{"formula": "Fe (low temperature saturation)", "source": "measured", "saturation moment per atom [μB]": 2.22}
{"formula": "Mn0.6Zn0.4Fe2O4", "source": "measured", "saturation moment per atom [μB]": 0.893}
{"formula": "Fe2.875Cr0.125Al0.5Si0.5 (powder, total moment from refined site moments, 298 K)", "source": "measured", "saturation moment per atom [μB]": 1.25}
{"formula": "YCo4B (4.2 K)", "source": "measured", "saturation moment per atom [μB]": 0.442}